{"formula": "SnS (herzenbergite, congruent)", "source": "lab-measured", "melting point [°C]": 881}
{"formula": "LiOH", "source": "lab-measured", "melting point [°C]": 471}
{"formula": "SeBr4", "source": "lab-measured", "melting point [°C]": 123}
{"formula": "HgBr2", "source": "lab-measured", "melting point [°C]": 238}
{"formula": "Na3TiCl6 (incongruent)", "source": "lab-measured", "melting point [°C]": 553}
{"formula": "MnTiO3 (pyrophanite)", "source": "lab-measured", "melting point [°C]": 1360}
{"formula": "CoSb3 (Im-3, skutterudite, incongruent, peritectic decomposition to CoSb2 and liquid)", "source": "lab-measured", "melting point [°C]": 873}
{"formula": "CSe2", "source": "lab-measured", "melting point [°C]": -44}
{"formula": "Cs2S5(H2O) (P-1, triclinic)", "source": "lab-measured", "melting point [°C]": 85}
{"formula": "Cu (in reducing atmosphere)", "source": "lab-measured", "melting point [°C]": 1090}
{"formula": "NF3 (solid)", "source": "lab-measured", "melting point [°C]": -207}
{"formula": "Hg3TeI4 (cubic, incongruent (peritectic))", "source": "lab-measured", "melting point [°C]": 273}
{"formula": "AlAs", "source": "lab-measured", "melting point [°C]": 1770}
{"formula": "CaMgSiO4", "source": "lab-measured", "melting point [°C]": 1500}
{"formula": "Ti (β (bcc))", "source": "lab-measured", "melting point [°C]": 1670}
{"formula": "TaC (Fm-3m, B1 (rock-salt))", "source": "lab-measured", "melting point [°C]": 3780}
{"formula": "Pb (face-centered cubic)", "source": "lab-measured", "melting point [°C]": 327}
{"formula": "Nb", "source": "lab-measured", "melting point [°C]": 2460}
{"formula": "Si2OF4Cl2", "source": "lab-measured", "melting point [°C]": -60}
{"formula": "Fe2B (tetragonal)", "source": "lab-measured", "melting point [°C]": 1410}
{"formula": "PbBi2S4 (orthorhombic, incongruent)", "source": "lab-measured", "melting point [°C]": 755}
{"formula": "CaCl2(H2O)6", "source": "lab-measured", "melting point [°C]": 30}
{"formula": "HgCl2", "source": "lab-measured", "melting point [°C]": 290}
{"formula": "ThC2 (monoclinic)", "source": "lab-measured", "melting point [°C]": 2660}